Reported measurements

In the laboratory, LiTaO3 (constant strain (clamped), along a) shows a static permittivity of 41.9.
According to lab measurements, BaZr0.15Ti0.85O3 (film, perovskite, at 100 kHz) has a static permittivity of 850.
According to lab measurements, Sr0.50Ba0.50Nb2O6 (tungsten bronze, at 0.01 MHz, along c, 298 K) has a static permittivity of 500.
According to lab measurements, HfO2 (film) has a static permittivity of 22.
In the laboratory, NdTiNbO6 (Pnma, ceramic, aeschynite, at microwave frequency) shows a static permittivity of 52.
In the laboratory, Al2O3 (commercial packaging insulator) shows a static permittivity of 9.8.
In the laboratory, GaP (300 K) shows a static permittivity of 11.11.
According to lab measurements, Sr(Tb0.5Nb0.5)O3 (ceramic, at microwave frequency) has a static permittivity of 34.
In the laboratory, Na0.02Ca0.98Al1.98Si2.02O8 (plagioclase, radio frequencies, natural mineral) shows a static permittivity of 7.14.
In the laboratory, K2Mo3O10 (ceramic, microwave frequency, sintered at 520 °C) shows a static permittivity of 5.6.
In the laboratory, Bi0.4Pb0.6Zn0.0125Zr0.0125Sc0.375Ti0.6O3 (ceramic, rhombohedral perovskite, randomly oriented ceramic) shows a static permittivity of 762.
In the laboratory, SrBi2Ta2O9 (ceramic, at 100 kHz, 4 mol% excess Bi2O3 added, sintered at 1000 C, 94.5% dense) shows a static permittivity of 135.
In the laboratory, Ta2O5 (film, anodized capacitor dielectric) shows a static permittivity of 22.
According to lab measurements, FeO has a static permittivity of 16.
In the laboratory, La6MgTi4O18 (ceramic, microwave frequency) shows a static permittivity of 40.2.
According to lab measurements, AgInTe2 (along c) has a static permittivity of 7.68.
According to lab measurements, AlN (P63mc, wurtzite, constant stress, along c) has a static permittivity of 9.3.
In the laboratory, MnWO4 (component eps22, 5-500 kHz, 298 K) shows a static permittivity of 14.3.
In the laboratory, Mg2SiO4 (Pnma, forsterite, 298 K) shows a static permittivity of 6.2.
According to lab measurements, Gd2O3 (film, epitaxial on GaN) has a static permittivity of 9.
According to lab measurements, H2 (solid, para-hydrogen, 13.803 K) has a static permittivity of 1.286.
According to lab measurements, AlN (film, clamped, eps33, sputtered on Si) has a static permittivity of 10.2.
In the laboratory, Ca10(PO4)6(OH)2 (hydroxyapatite, at 100 kHz, lossy (imaginary part 8.2), 400 K) shows a static permittivity of 20.4.
According to lab measurements, CaAl2Si2O8 (anorthite) has a static permittivity of 6.88.